Measured properties

composition, source, bulk modulus [GPa]
"AgCl (cubic, from single-crystal elastic constants, 293 K)", experimental, 44.2
"FeS2 (pyrite, from single-crystal elastic constants)", experimental, 147.9
"Kr (fcc, low temperature)", experimental, 3.5
"KNiF3 (Pm-3m, perovskite, adiabatic, 298 K)", experimental, 85.07
"CaO (crystalline, 298 K)", experimental, 114
"Mg (polycrystal, 293 K)", experimental, 34
"PbTe (cubic, 298 K)", experimental, 39
GeS2 (amorphous), experimental, 13.5
GaP (293 K), experimental, 88
"FeO (wüstite, pressure derivative assumed 4)", experimental, 142
"Zn (polycrystal, 293 K)", experimental, 70
Ti3AlC2, experimental, 156